Values from experiment

PdBr2 (298 K) was studied experimentally, and its formation enthalpy equals -103.4 kJ/mol.

As measured, Mg2FeH6 is found to have a formation enthalpy of -247.2 kJ/mol.

As measured, VOCl (298 K) is found to have a formation enthalpy of -602.5 kJ/mol.

Sr2UO5 (298.15 K) was studied experimentally, and its formation enthalpy equals -2635.6 kJ/mol.

As measured, Ca10(PO4)6(OH)2 (hydroxyapatite) is found to have a formation enthalpy of -13477 kJ/mol.

As measured, Sr(ClO3)2 (298 K) is found to have a formation enthalpy of -766 kJ/mol.

SiO2 (amorphous, 298.15 K) was studied experimentally, and its formation enthalpy equals -901.6 kJ/mol.

As measured, TiC is found to have a formation enthalpy of -184 kJ/mol.